Experimental results

CsYSiS4 (orthorhombic) | experimental | unit cell a = 6.33 Å, b = 6.659 Å, c = 17.579 Å
Mg2Al4Si5O18 (P6/mcc, indialite, high cordierite (beryl type), 298 K) | experimental | unit cell a = 9.77 Å, c = 9.352 Å
Er (P63/mmc, hcp, 293 K) | experimental | unit cell c = 5.599 Å
GaPu (I4/mmm, β, In type) | experimental | unit cell a = 3.31 Å, c = 4.03 Å